composition & method & saturation magnetostriction [10⁻⁶] \\
\hline
Ni0.8Fe2.2O4 (spinel, along [111], 298 K) & experiment & -4 \\
Fe0.311Co0.689 (polycrystal, at 900 Oe) & experiment & 57 \\
Y3Fe4.2Ga0.8O12 (garnet, along [100], 300 K) & experiment & -0.85 \\
Fe85Al15 (polycrystal, directionally solidified, textured, zero applied stress) & experiment & 35 \\